| compound | density [g/cm³], lab-measured |
|---|---|
| Mg3Bi2 | 6 |
| BaSi2O5 (Pnma, sanbornite, calculated from X-ray cell) | 3.8 |
| Ru (P63/mmc, hcp, 298 K) | 12 |
| NI3(NH3) | 3.5 |
| Na2PdO3 (hexagonal, α-NaFeO2 type, X-ray density) | 4.9 |
| Ca3Al2O6 (Pm-3m, cubic, E9_1 type) | 3 |
| Ca2Mn3Si2O8(OH)4(H2O)9 (kittatinnyite, measured specific gravity) | 2.6 |
| ZrBe13 (Fm-3c, D2_3) | 2.7 |
| Cu (typical commercial-purity value) | 8.9 |
| ThAs2O7 (β, orthorhombic, X-ray density) | 5.6 |
| Mg3Cr2Al18 (Fd-3m, experimental, not X-ray) | 2.8 |
| BaSO4 (Pnma, barite, 298 K) | 4.4 |